Values from experiment

According to lab measurements, GaAs (77 K) has an electron mobility of 200000 cm²/(V s).
According to lab measurements, ZnTe (F-43m, zincblende, low carrier density, Hall, 300 K) has an electron mobility of 340 cm²/(V s).
In the laboratory, In2O3 (film, 3.8e+20 carriers per cm³, Sn-doped, evaporated film) shows an electron mobility of 43 cm²/(V s).
According to lab measurements, InAs (film, 1e+16 carriers per cm³, n-type, undoped LPE layer on (111) As face, 298 K) has an electron mobility of 32000 cm²/(V s).
In the laboratory, CdS (hexagonal, 300 K) shows an electron mobility of 210 cm²/(V s).
In the laboratory, GaAs (undoped semi-insulating, approximate value) shows an electron mobility of 7000 cm²/(V s).
In the laboratory, In2O3 (Ia-3, cubic bixbyite, maximum, melt-grown, Hall, 298 K) shows an electron mobility of 200 cm²/(V s).
In the laboratory, SiC (P63mc, film, 1.5e+18 carriers per cm³, 6H, n-type, N-doped epilayer, Hall) shows an electron mobility of 157 cm²/(V s).
According to lab measurements, PbTe (largest measured, nearly pure, 300 K) has an electron mobility of 1600 cm²/(V s).
In the laboratory, HgBr0.25I1.75 shows an electron mobility of 30 cm²/(V s).
In the laboratory, GaAs (F-43m, zincblende, carrier density below 1e15 cm-3, 77 K) shows an electron mobility of 150000 cm²/(V s).
In the laboratory, ZnO (film, 9.7e+19 carriers per cm³, n-type, phosphorus-implanted, unannealed, Hall, 298 K) shows an electron mobility of 0.73 cm²/(V s).
In the laboratory, Fe3O4 (film, 1.1e+22 carriers per cm³, effective, 40 nm patterned epitaxial film, slope at 30 T, Hall, 285 K) shows an electron mobility of 0.065 cm²/(V s).
According to lab measurements, ZnO (film, 4.5e+19 carriers per cm³, n-type, epitaxial on c-plane sapphire, pulsed laser deposited) has an electron mobility of 18 cm²/(V s).
In the laboratory, ZnSb (298 K) shows an electron mobility of 10 cm²/(V s).
According to lab measurements, ZnO (film, 5.5e+20 carriers per cm³, Al-doped, 1.0 wt% Al2O3, sputtered in 0.3% H2/Ar) has an electron mobility of 32 cm²/(V s).